When CuUO4(H2O)2 (P-1, at 589 nm, vandenbrandeite, greatest principal value) is measured, the refractive index is 1.8.